Consider PbSeO3, which has a forbidden gap of around 3.17 eV.

Pb2GeS4 has a forbidden gap of 2.29 eV.